Laboratory data

SrTiO3 by measurement -> Young's modulus 265 GPa
SiO2 (amorphous, film, ion-beam sputtered, 150 nm on fused silica, nanoindentation) by measurement -> Young's modulus 64 GPa
Ni0.51Ti0.49 (polycrystal, austenite, rolled 20 um foil, annealed at 723 K, measured near Af, 333 K) by measurement -> Young's modulus 55 GPa
Si (Fd-3m) by measurement -> Young's modulus 165 GPa
MnO (polycrystal, 298 K) by measurement -> Young's modulus 176 GPa
Mo0.682Re0.318 (bcc, composition converted from weight percent) by measurement -> Young's modulus 367 GPa
Al (fcc, derived from single-crystal elastic constants, along [111]) by measurement -> Young's modulus 76.1 GPa
Mg (P63/mmc, polycrystal, hcp, dynamic, 99.98% purity, 293 K) by measurement -> Young's modulus 44 GPa
Si3N4 (amorphous) by measurement -> Young's modulus 323 GPa
W (polycrystal, 1273 K) by measurement -> Young's modulus 324 GPa
Al2O3 (ceramic, 99.5% pure, pressureless sintered, 3.90 g/cm3) by measurement -> Young's modulus 370 GPa
Fe (293 K) by measurement -> Young's modulus 215.5 GPa
NaCl (polycrystal, 298 K) by measurement -> Young's modulus 32.4 GPa
SiC (ceramic, sintered, about 5% porosity) by measurement -> Young's modulus 470 GPa
Re (polycrystal, sintered, annealed, 1153 K) by measurement -> Young's modulus 372.65 GPa
Mg (cast) by measurement -> Young's modulus 44.8 GPa
WC (ceramic, hot-pressed) by measurement -> Young's modulus 708.04 GPa
ZrO2 (ceramic, cubic) by measurement -> Young's modulus 186 GPa
BaF2 (Fm-3m) by measurement -> Young's modulus 65.6 GPa
C (Fd-3m, polycrystal, diamond, CVD) by measurement -> Young's modulus 1140 GPa
MoSi2 (293 K) by measurement -> Young's modulus 430 GPa
AlN (ceramic, hot pressed) by measurement -> Young's modulus 318 GPa
TiB2 (P6/mmm, C32 hexagonal) by measurement -> Young's modulus 540 GPa
Ag (along [111]) by measurement -> Young's modulus 114.74 GPa
Mo (Im-3m, bcc) by measurement -> Young's modulus 301 GPa
SiC (ceramic, α (mainly 6H), hot-pressed, Al-based sintering aid) by measurement -> Young's modulus 453 GPa
Ca5(PO4)3F by measurement -> Young's modulus 120 GPa
(PbZn0.3333Nb0.6667O3)0.88(PbTiO3)0.12 (1/s11E, constant field, perpendicular to poling axis) by measurement -> Young's modulus 54 GPa
Al2O3 (α, commercial fibre) by measurement -> Young's modulus 385 GPa
Ni (fcc, average) by measurement -> Young's modulus 207 GPa
BaTiO3 (1/s11 at constant field, perpendicular to poling axis) by measurement -> Young's modulus 124 GPa
BaF2 (from single-crystal elastic compliances, along [111]) by measurement -> Young's modulus 65.2 GPa